## Cu0.854Zn0.146 (wrought, 273 to 373 K)
Measured results
thermal conductivity: 156 W/(m K)

## Si (Fd-3m, diamond)
Measured results
thermal conductivity: 160 W/(m K)

## Cd (hcp)
Measured results
thermal conductivity: 91.7 W/(m K)

## Th (273 K)
Measured results
thermal conductivity: 49.3 W/(m K)

## Ag (100 K)
Measured results
thermal conductivity: 475 W/(m K)

## Bi2S2.91Cl0.09 (polycrystal, orthorhombic, lattice part, textured, perpendicular to pressing direction, >90% dense, 298 K)
Measured results
thermal conductivity: 0.5456 W/(m K)

## UO2 (O/U 2.00, 9.6% porosity, 670 K)
Measured results
thermal conductivity: 4.43 W/(m K)

## HfC (1073 K)
Measured results
thermal conductivity: 30 W/(m K)

## Ta
Measured results
thermal conductivity: 55.2 W/(m K)

## Hf (P63/mmc, hcp)
Measured results
thermal conductivity: 23 W/(m K)

## MnSi1.73 (1100 K)
Measured results
thermal conductivity: 5.98 W/(m K)

## AlN (ceramic, commercial substrate, 120 grade)
Measured results
thermal conductivity: 120 W/(m K)